formula	unit cell (experimental)
Se (crystalline, 298 K)	a = 4.36 Å, c = 4.95 Å
Ca6Al2(SO4)3(OH)12(H2O)26 (powder, ettringite)	a = 11.3 Å, c = 21.4 Å
CuCdSb (cubic fluorite-like)	a = 6.26 Å
Rb2Ti(O2)Cl4(H2O) (orthorhombic)	a = 14.32 Å, b = 13.74 Å, c = 10.05 Å
Al1.5HfZn0.5 (Fd-3m, Cu2Mg type)	a = 7.41 Å
YbIr2Zn20 (Fd-3m, CeCr2Al20 type)	a = 14.19 Å
Fe3DyH1.7 (R-3m, Be3Nb type)	a = 5.25 Å, c = 25.54 Å
Na4BeAlSi4O12Cl (beryllosodalite, cubic)	a = 8.72 Å
LiZn9 (P63/mmc, A3)	a = 2.78 Å, c = 4.39 Å
Fe3Nb4Si5 (orthorhombic)	a = 12.82 Å, b = 4.91 Å, c = 15.52 Å
CaNi5H1.06 (powder, β, Im2m setting)	a = 8.61 Å, b = 5.1 Å, c = 7.84 Å
W (cI2)	a = 3.16 Å
Al2O3 (R-3c, α, 600 K)	a = 4.77 Å, c = 13.02 Å
Ag2O (cuprite type)	a = 4.73 Å
Tm2Co7B3 (P6/mmm, 298 K)	a = 5.02 Å
MgPr (cubic)	a = 3.88 Å